Experimental results

compound	Knoop hardness (lab-measured) [GPa]
AlAs	5